Measured properties

In the laboratory, InAs (F-43m, zincblende, to rock-salt, on loading) shows a transition pressure of 7 GPa.